By experiment, one obtains for ZnIn2S4 (R3m, α) a unit cell of a = 3.85 Å, c = 37.06 Å.
By experiment, one obtains for LaCrO3 (orthorhombic perovskite) a unit cell of a = 5.516 Å, b = 5.479 Å, c = 7.762 Å.